Zn (298 K) | lab-measured | standard entropy 9.95 cal/(mol K)
Ag (fcc) | lab-measured | standard entropy 10.2 cal/(mol K)
V2O3 (R-3c, corundum, 298.15 K) | lab-measured | standard entropy 23.5 cal/(mol K)
Sr3MgSi2O8 (298 K) | lab-measured | standard entropy 75.84 cal/(mol K)
ZnCl2 (298 K) | lab-measured | standard entropy 26 cal/(mol K)
Li2S (298 K) | lab-measured | standard entropy 15 cal/(mol K)
HgBr2 (298 K) | lab-measured | standard entropy 41 cal/(mol K)
NiFe2O4 (trevorite, cubic, 298 K) | lab-measured | standard entropy 31.5 cal/(mol K)
SrCl2 (298.15 K) | lab-measured | standard entropy 27.5 cal/(mol K)
CaSO4 (soluble, α) | lab-measured | standard entropy 25.9 cal/(mol K)
Tl (α, 298 K) | lab-measured | standard entropy 15.34 cal/(mol K)
Ti3O5 (α, 298 K) | lab-measured | standard entropy 30.9 cal/(mol K)